Laboratory data

Measurements on Mn26Si45 (P-4c2, 298 K) yield a unit cell of a = 5.515 Å, c = 113.36 Å.
By experiment, one obtains for Mn (Im-3m, δ, bcc, above 1143 C) a unit cell of a = 3.08 Å.
By experiment, one obtains for Er5Si3 (P63/mcm, Mn5Si3 type) a unit cell of c = 6.22 Å.
Measurements on KNH2 (monoclinic) yield a unit cell of a = 4.586 Å, b = 3.904 Å, c = 6.223 Å.
By experiment, one obtains for AgTlTe2 (film, AgTlTe2 type (tI8)) a unit cell of a = 3.92 Å, c = 15.22 Å.
By experiment, one obtains for CoNa2P2O7 a unit cell of a = 7.698 Å, c = 10.282 Å.
Measurements on Fe0.3NbS2 (hexagonal NbS2 subcell, intercalated) yield a unit cell of a = 3.28 Å.
By experiment, one obtains for Ti2N (tetragonal) a unit cell of a = 4.945 Å, c = 3.034 Å.
Measurements on Na8Al6Si6O24Cl2 (P-43n, sodalite) yield a unit cell of a = 8.87 Å.
By experiment, one obtains for PbMoO4 (I41/a, powder, scheelite, 623 K) a unit cell of a = 5.457 Å, c = 12.207 Å.
Measurements on Pb3Sb4O13 (cubic, bindheimite type) yield a unit cell of a = 10.3 Å.
Measurements on CsAgAlF6 (CsAgFeF6 type) yield a unit cell of a = 7.38 Å, b = 7.241 Å, c = 10.352 Å.
Measurements on FePd (P4/mmm, L1_0) yield a unit cell of a = 3.85 Å, c = 3.72 Å.
Measurements on NpO2F2 (R-3m, UO2F2 type) yield a unit cell of a = 4.178 Å, c = 15.8 Å.
By experiment, one obtains for As (R-3m, arsenic type) a unit cell of a = 3.768 Å, c = 10.574 Å.
By experiment, one obtains for SiAs (GaTe type, monoclinic) a unit cell of c = 9.53 Å.
Measurements on MnNi3 (cP4) yield a unit cell of a = 3.58 Å.
Measurements on SrPuO3 (powder, monoclinic distorted perovskite) yield a unit cell of a = 5.98 Å, b = 4.276 Å, c = 6.114 Å.
Measurements on SiO2 (α-quartz, from 2d of (11-20)) yield a unit cell of a = 4.916 Å.
Measurements on EuFe2As1.4P0.6 (I4/mmm, ThCr2Si2 type) yield a unit cell of a = 3.89 Å, c = 11.835 Å.
Measurements on Mn1.005CoGe0.995 (powder, TiNiSi type, 298 K) yield a unit cell of a = 5.953 Å, b = 3.829 Å, c = 7.056 Å.
By experiment, one obtains for Mo0.62Os0.38 (P42/mnm, D8b) a unit cell of a = 9.6 Å, c = 4.93 Å.
Measurements on Bi2Te3 (Sb2Te3 type) yield a unit cell of a = 4.35 Å, c = 30.3 Å.
Measurements on Ti0.999874O0.000126 (P63/mmc, α (cph), dilute O solid solution, 294 K) yield a unit cell of a = 2.951 Å, c = 4.683 Å.
By experiment, one obtains for Rb2KPdF6 (I4/mmm, tetragonal distorted elpasolite) a unit cell of a = 6.18 Å, c = 9.23 Å.
By experiment, one obtains for CaAl2Fe10O19 (triclinic) a unit cell of a = 9.02 Å, b = 9.97 Å, c = 10.81 Å.
By experiment, one obtains for Cu2Tl2SnS4 (orthorhombic) a unit cell of a = 5.379 Å, b = 11.268 Å, c = 13.413 Å.
By experiment, one obtains for PbNb2O6 (orthorhombic, tungsten bronze related) a unit cell of a = 17.51 Å, b = 17.81 Å.
By experiment, one obtains for Nd6Ge3Se14 (hexagonal) a unit cell of a = 10.53 Å, c = 6 Å.
By experiment, one obtains for AuPb5SbTe2S12 (museumite) a unit cell of a = 4.361 Å, b = 6.618 Å, c = 20.858 Å.
Measurements on NaMnF3 (powder, distorted perovskite) yield a unit cell of b = 8.004 Å.
Measurements on RhTe (P63/mmc, NiAs type, 298 K) yield a unit cell of a = 3.987 Å, c = 5.661 Å.